| compound | ferroelectric Curie temperature [K], experimental |
|---|---|
| (NH4)2Cd2(SO4)3 | 95 |
| BaTi0.97Ge0.03O3 (P4mm, ceramic, tetragonal perovskite) | 399.4 |
| Ba0.7Sr0.3TiO3 | 310 |
| Lu2CoMnO6 (polycrystal, magnetically induced ferroelectricity) | 35 |
| BiFeO3 (rhombohedrally distorted perovskite, approximate) | 1103 |
| PbZr0.52Ti0.48O3 (approximate) | 640 |
| Bi4Ti3O12 (layered structure) | 948 |
| CuInP2S6 (ferrielectric, first-order transition) | 315 |